Values from experiment

| formula | heat capacity [J/(mol K)], experimental |
|---|---|
| Ba3(AsO4)2 (298.15 K) | 257.21 |